Experimental results

compound	pressure derivative of the bulk modulus (measured)
KCl (Fm-3m, rock salt, adiabatic modulus, 298 K)	5.37
CsCl (Pm-3m, CsCl structure, isothermal, converted from adiabatic value, 300 K)	6.2
HgTe (4-coordinate)	2.1
MgO (Fm-3m, periclase, isothermal, reduced from shock compression)	4.06
NaBr	4.19
SiO2 (stishovite)	6
RbI (6-coordinate)	5.3
H2 (solid, Vinet fit to 5.4-26.5 GPa data, 4 K)	7.19
MgF2 (P42/mnm, polycrystal, rutile, 298 K)	5.08
NiF2	5
Co2GeO4	5.6
LaS	6.5